Li2SO4(H2O) (293 K) was studied experimentally, and its elastic constant C55 equals 15.65 GPa.

K2SO4 (orthorhombic, 293 K) was studied experimentally, and its elastic constant C55 equals 18.79 GPa.

As measured, BaSO4 (barite, 298 K) is found to have an elastic constant C55 of 27.9 GPa.

As measured, Mg1.834Fe0.166SiO4 (olivine) is found to have an elastic constant C55 of 81 GPa.

KAlSi3O8 (microcline, treated as monoclinic, 298 K) was studied experimentally, and its elastic constant C55 equals 24 GPa.

As measured, SiO2 (coesite, 298 K) is found to have an elastic constant C55 of 73.3 GPa.

Li2GeO3 (293 K) was studied experimentally, and its elastic constant C55 equals 50 GPa.

Al2SiO5 (sillimanite, 298 K) was studied experimentally, and its elastic constant C55 equals 81 GPa.